Laboratory data

## Na0.1875Bi0.1875Ba0.625Ti0.5Zr0.5O3 (ceramic, 0.08 mm thick)
Measured results
breakdown field: 660 kV/cm

## Ba0.3Sr0.7Zr0.18Ti0.82O3 (film, without inserted dead layer, RF sputtered on Pt-coated Si)
Measured results
breakdown field: 5400 kV/cm

## Al2O3 (R-3c, ceramic, α, 60 Hz AC rms, 0.63 cm thick, 99.9% pure, grain size 15-45 um)
Measured results
breakdown field: 90.5 kV/cm

## Na0.375Bi0.625Ti0.75Mg0.125Hf0.125O3 (ceramic, 0.12 mm thick)
Measured results
breakdown field: 310 kV/cm

## GaAs (F-43m, zincblende, undoped, 300 K)
Measured results
breakdown field: 350 kV/cm

## Si (high resistivity)
Measured results
breakdown field: 300 kV/cm

## SiO2 (amorphous, film, deposited or sputtered film)
Measured results
breakdown field: 10000 kV/cm

## AlN (ceramic, typical substrate value)
Measured results
breakdown field: 155 kV/cm

## Al2O3 (R-3c, ceramic, α, 60 Hz AC rms, 0.63 cm thick, 99.9% pure, grain size 1-6 um)
Measured results
breakdown field: 94.5 kV/cm

## KAl2(AlSi3O10)(OH)2 (muscovite, intrinsic dielectric strength, clear mica, 0.020 mm thick, 298 K)
Measured results
breakdown field: 3000 kV/cm

## Na0.8Sr0.2Nb0.8Ti0.2O3 (ceramic)
Measured results
breakdown field: 323 kV/cm

## Bi0.4Sr0.6Fe0.4Ti0.6O3 (film, 0.5 mol% Mn-doped, 500 nm thick, (100)-epitaxial)
Measured results
breakdown field: 3600 kV/cm

## Na0.9Bi0.1Nb0.9Fe0.1O3 (ceramic)
Measured results
breakdown field: 995 kV/cm

## (Bi0.2Na0.2Ba0.2Ca0.2Sr0.2)TiO3
Measured results
breakdown field: 127 kV/cm

## Bi0.5525Ba0.4475Fe0.5525Ti0.2975Zn0.05Nb0.1O3 (ceramic)
Measured results
breakdown field: 180 kV/cm

## AgNbO3 (ceramic, fine-grained, hydrothermally synthesised powder)
Measured results
breakdown field: 250 kV/cm